Laboratory data

## NaAlSi3O8 (low albite, x2 parallel to b, x1 perpendicular to b and c)
Lab-measured results
elastic constant C56: 0.5 GPa